Reported measurements

Task: give the experimental result for MoS2 (at 589 nm, hexagonal, single value for anisotropic crystal).
Answer: refractive index 4.7

Q: What refractive index has been measured for ZnS (at 10600 nm, multispectral grade)?
A: 2.19.

Task: give the experimental result for Rb2Ca2V10O28(H2O)15 (at 589 nm, least principal value).
Answer: refractive index 1.76

Task: give the experimental result for TlClO4 (Pnma, at 589 nm, orthorhombic (H2 type), greatest principal value).
Answer: refractive index 1.6541

Q: What refractive index has been measured for Rb2Cd(SO4)2(H2O)6 (at 589 nm, middle principal value, 298 K)?
A: 1.4848.

Task: give the experimental result for Mg3Si4O10(OH)2 (at 589 nm, talc, average of narrow range, middle principal value).
Answer: refractive index 1.591

Task: give the experimental result for CaO (Fm-3m, at 589 nm, lime).
Answer: refractive index 1.838

Task: give the experimental result for Y2O3 (at 589 nm, 6-coordinated Y, mean over crystal directions if anisotropic).
Answer: refractive index 1.915

Task: give the experimental result for KAlSiO4 (at 589 nm, kalsilite, in the basal plane).
Answer: refractive index 1.54

Q: What refractive index has been measured for MgF2 (film, evaporated coating)?
A: 1.38.

Q: What refractive index has been measured for CaTiO3 (P21/m, at 589 nm, perovskite, monoclinic cell, middle principal value)?
A: 2.33.

Q: What refractive index has been measured for MnFe2O4 (at 589 nm, jacobsite, spinel)?
A: 2.3.

Q: What refractive index has been measured for KBr (at 10600 nm)?
A: 1.54.

Task: give the experimental result for FeAsO4(H2O)2 (at 589 nm, scorodite, middle principal value).
Answer: refractive index 1.774

Q: What refractive index has been measured for CaMg0.9Ti0.1Al0.2Si1.8O6 (at 589 nm, diopside, 11 wt% CaTiAl2O6 in diopside, middle principal value)?
A: 1.697.

Task: give the experimental result for InP (at 88.5 nm).
Answer: refractive index 0.688